Reported measurements

TlBa2Ca2Cu3O9 (Tl-1223, self-flux grown, nominal oxygen content) | measured | unit cell c = 15.9 Å